- TiO2 (approximate): melting point (measured) 1800 °C
- Ir (Ag type): melting point (measured) 2443 °C
- ZrO2 (cubic): melting point (measured) 2750 °C
- Pb(Mg0.3333Nb0.6667)O3 (perovskite, approximate): melting point (measured) 1320 °C
- ZnI2: melting point (measured) 450 °C
- LiBr(H2O)2: melting point (measured) 34 °C
- Cs2NbCl4: melting point (measured) 725 °C
- FeO (wüstite): melting point (measured) 1420 °C
- CaBi2B4O10 (polycrystal, incongruent): melting point (measured) 730 °C
- CaF2 (cubic): melting point (measured) 1418 °C
- GeAs2 (congruent): melting point (measured) 732 °C
- SO3 (α, melts with depolymerisation): melting point (measured) 62.2 °C